Measured properties

compound & method & elastic constant C12 [GPa] \\
\hline
ZnO & experiment & 121.1 \\
LiF & experiment & 45.6 \\
CaWO4 & experiment & 63.501 \\
ZnS (cubic, constant E, 77 K) & experiment & 66.64 \\
TiO2 (P42/mnm, rutile) & experiment & 180 \\
InSb (adiabatic, 298 K) & experiment & 36.7 \\
Pd (extrapolated to 0 K from 4.2-300 K data, 0 K) & experiment & 176.1 \\
MgO (1300 K) & experiment & 98.1 \\
PbSe (cubic, 77.4 K) & experiment & 19.7 \\
Ni (Fm-3m, fcc, 298 K) & experiment & 160 \\
HIO3 (293 K) & experiment & 11.9 \\
Mg1.84Fe0.16SiO4 (olivine, 298 K) & experiment & 59 \\
Ta (300 K) & experiment & 161 \\
C (graphite (hexagonal)) & experiment & 180 \\
HgTe (cubic) & experiment & 40.8 \\
U (α, 293 K) & experiment & 46 \\
NaMgF3 (orthorhombic perovskite, 298 K) & experiment & 50 \\
Ge (73 K) & experiment & 49.48 \\
Ca10Mg2Al4(SiO4)5(Si2O7)2(OH)4 (vesuvianite, 298 K) & experiment & 48 \\
CsBr (295 K) & experiment & 9.03 \\
ZnS (cubic, 293 K) & experiment & 64.75 \\
Pt & experiment & 250 \\
Mg2Ge (Fm-3m) & experiment & 23 \\
Cr (cubic, adiabatic, 298 K) & experiment & 68 \\
MgSiO3 (perovskite) & experiment & 144 \\
NaBr (Fm-3m, NaCl type, 298 K) & experiment & 10.13 \\
ZnTe (300 K) & experiment & 40.7 \\
MgAl7O11.5 (Fd-3m, spinel, 298 K) & experiment & 168 \\
C (P63/mmc, graphite, 300 K) & experiment & 180 \\
Mg0.84Fe0.16SiO3 (orthorhombic (bronzite)) & experiment & 70 \\
ZnS (β) & experiment & 65.34 \\
CuCl & experiment & 36.3 \\